Task: give the experimental result for Cr (298 K).
Answer: shear modulus 104 GPa

Task: give the experimental result for Al2SiO5 (Pnma, sillimanite, isotropic average).
Answer: shear modulus 92.86 GPa

Q: What shear modulus has been measured for Cu (isotropic average from single-crystal constants, 298 K)?
A: 46.9 GPa.

Task: give the experimental result for Pt0.697Ir0.303 (298 K).
Answer: shear modulus 97.5 GPa

Q: What shear modulus has been measured for Cu0.7Zn0.3 (polycrystal, 70-30 brass)?
A: 36.5 GPa.

Q: What shear modulus has been measured for Th (polycrystal, averaged literature data, extrapolated to 0 K with empirical linear temperature law, 0 K)?
A: 29.03 GPa.

Q: What shear modulus has been measured for Ti (P63/mmc, alpha, hcp, commercially pure)?
A: 44 GPa.

Q: What shear modulus has been measured for MnO (350 K)?
A: 67.6 GPa.

Task: give the experimental result for MgO (isotropic average, 1800 K).
Answer: shear modulus 94.5 GPa

Task: give the experimental result for Pd.
Answer: shear modulus 51.1 GPa

Q: What shear modulus has been measured for Mo?
A: 122.9 GPa.

Q: What shear modulus has been measured for Si (derived from measured stiffnesses, along [100])?
A: 79 GPa.

Q: What shear modulus has been measured for Zn?
A: 35 GPa.

Task: give the experimental result for MgAl2O4 (spinel).
Answer: shear modulus 108 GPa

Task: give the experimental result for Al (polycrystal, Hill average of single-crystal elastic constants, 293.2 K).
Answer: shear modulus 25.9 GPa

Task: give the experimental result for LiIO3 (P63).
Answer: shear modulus 22.4 GPa